Experimental results

formula	activation energy of diffusion (measured) [kJ/mol]
Fe (for N)	75
Sn (β, for Sn, along c, 430 to 500 K)	107
Ti0.951Co0.049 (polycrystal, for Ti, 1076 to 1573 K)	160
Cu0.795Zn0.205 (polycrystal, for Zn, 1021 to 1213 K)	177